Values from experiment

compound & method & cohesive energy [kcal/mol] \\
\hline
Ta (Im-3m, A2, heat of sublimation at 298 K, 298 K) & experiment & 186.8 \\
Lu (heat of sublimation at 25 C, 298 K) & experiment & 102.25 \\
Au & experiment & 82.3 \\
V (heat of sublimation at 298 K, 298 K) & experiment & 122.8 \\
LiBr (Fm-3m, rock-salt) & experiment & 149 \\
Li (Im-3m, bcc, heat of sublimation) & experiment & 38.6 \\
Pa (enthalpy of atomisation at 298 K, 298.15 K) & experiment & 145 \\
Ag (heat of formation of gaseous atoms) & experiment & 68 \\
Sm (R-3m, rhombohedral, heat of sublimation at 25 C, 298 K) & experiment & 49.257 \\
W (298 K) & experiment & 210 \\
B (sublimation enthalpy at 298 K, 298 K) & experiment & 128 \\
Pt (energy of vaporization) & experiment & 136.9 \\
Y (sublimation enthalpy at 298 K, 298 K) & experiment & 103 \\
Mg (enthalpy of formation of the gaseous atom at 0 K, 0 K) & experiment & 35.014 \\
Rh (enthalpy of sublimation at 298 K, 298 K) & experiment & 133 \\
Zr (heat of formation of gaseous atoms) & experiment & 145 \\
Mn (heat of atomization) & experiment & 66.8 \\
Be (heat of sublimation, 0 K) & experiment & 78 \\
Co (enthalpy of atomisation at 298 K, 298 K) & experiment & 101.7 \\
Li (atomisation enthalpy at 298 K, 298 K) & experiment & 37.07 \\
Mg (heat of atomization) & experiment & 35.3 \\
Zn (sublimation heat at 0 K, 0 K) & experiment & 31.2 \\
Ta (Im-3m, bcc, heat of sublimation) & experiment & 187 \\
Ru (enthalpy of atomisation at 298 K, 298 K) & experiment & 155.8 \\
Bi (evaporation energy) & experiment & 47 \\
Cd (hcp, sublimation enthalpy to monatomic gas, 298.15 K) & experiment & 26.73 \\
Sn (gray tin) & experiment & 72.2 \\
InP (atomization energy per formula unit) & experiment & 146.2 \\
Cu (corrected to 0 K, 0 K) & experiment & 76 \\
ZnI2 & experiment & 132 \\
Sc (enthalpy of atomisation at 298 K, 298 K) & experiment & 88 \\
Cu (sublimation energy, 0 K) & experiment & 82 \\